Ti₇₅Nb₂₅
Band gap: 0 eV

LaTiO₃
Band gap: 0.2 eV

Ti₂AlN
Band gap: 0 eV

Bi₂Ti₂O₇
Band gap: 3.0 eV